Reported measurements

Q: What unit cell has been measured for PbWO4 (I41/a, scheelite)?
A: a = 5.445 Å, c = 12.05 Å.

Q: What unit cell has been measured for TlBr (298 K)?
A: a = 3.986 Å.

Task: give the experimental result for Li2ZnSb (F-43m, CuHg2Ti type, Zn/Li disordered on two sites).
Answer: unit cell a = 6.472 Å

Q: What unit cell has been measured for HoPdSn (P-62m, Fe2P type)?
A: a = 7.433 Å, c = 3.979 Å.

Q: What unit cell has been measured for Ca3(SO4)(CO3)Si(OH)6(H2O)12 (P63, thaumasite)?
A: a = 11.03 Å, c = 10.396 Å.

Q: What unit cell has been measured for Pd5Al3 (Rh5Ge3 type)?
A: a = 10.41 Å, b = 5.35 Å, c = 4.028 Å.

Task: give the experimental result for V3O4(OH)4 (doloresite).
Answer: unit cell a = 19.64 Å, b = 2.99 Å, c = 4.83 Å

Q: What unit cell has been measured for LaCa4(PO4)3O (P63, powder, apatite type)?
A: a = 9.463 Å, c = 6.92 Å.